Measured properties

formula, source, density [g/cm³]
"Mn2B (tetragonal, 298 K)", measured, 7.2
CoSO4(H2O), measured, 3.13
"Al2O3 (corundum, green sapphire, iron-coloured, from specific gravity)", measured, 3.99
Zr(HPO4)2(H2O)2 (γ), measured, 2.43
ZnGeAs2 (298 K), measured, 5.29
"Fe60Ni20B20 (amorphous, 298 K)", measured, 7.55
"InAs2S3Se (directly measured, below X-ray density)", measured, 4.66
Ca(UO2)4(AsO4)2(OH)4(H2O)6 (arsenuranylite), measured, 4.25
"ZnF2 (P42/mnm, SnO2 type)", measured, 4.84
"Ta2O5 (amorphous, film, ion beam sputtered, Grand Coater)", measured, 7.34
"Pb7Sb8S19 (heteromorphite, monoclinic, specific gravity of mineral)", measured, 5.73
N2H5Cl (orthorhombic), measured, 1.5